| Material | Eg (eV) |
|---|---|
| PuCoGa₅ | 0 |
| CoTa₂ | 0 |
| Pd0.5Co0.5 | 0 |
| CuCo₂O₄ | 1.38 |
| Co₂Ge | 0 |
| CoSc | 0 |